Values from experiment

compound & method & saturation magnetisation [T] \\
\hline
Bi0.4Ca2.6V1.3Fe3.7O12 (garnet, flux-grown) & experiment & 0.06 \\
Mn3Ge (I4/mmm, D0_22, 298 K) & experiment & 0.09 \\
Fe0.215Ni0.785 (298 K) & experiment & 1.13 \\
CoFe2O4 (Fd-3m, inverse spinel, saturation flux density, 290 K) & experiment & 0.5 \\